Experimental results

LiNbO3 (wavelength not stated explicitly, in the basal plane) by measurement -> refractive index 2.297
NaMnMgSnBe2(OH)(SiO4)3 (Imma, at 589 nm, sverigeite, greatest principal value) by measurement -> refractive index 1.699
GaSb (near band gap, long-wavelength side, 300 K) by measurement -> refractive index 3.8
Te (at 28000 nm, trigonal (32), along c, 293 K) by measurement -> refractive index 6.18
H2O (at 2100 nm, ice) by measurement -> refractive index 1.29
K3Li2Nb5O15 (film, at 632.8 nm, single-crystal sputtered film, in the basal plane) by measurement -> refractive index 2.277
Na4SnBe2(Si3O9)2(H2O)2 (C2/c, at 589 nm, sorensenite, least principal value) by measurement -> refractive index 1.576
Tl2SeO4 (at 589 nm, least principal value) by measurement -> refractive index 1.9493
Ba2TiSi2O8 (P4bm, at 589 nm, fresnoite, in the basal plane) by measurement -> refractive index 1.775
LiCaAlF6 (P-31c, lightly Cr-doped, along c) by measurement -> refractive index 1.389
Ca5(PO4)3Cl (at 589 nm, chlorapatite, in the basal plane) by measurement -> refractive index 1.6684
BaMnF4 (Cmc21, at 589.3 nm, middle principal value) by measurement -> refractive index 1.499